composition & method & unit cell \\
\hline
BaNiF4 & experiment & a = 5.799 Å, b = 14.458 Å, c = 4.153 Å \\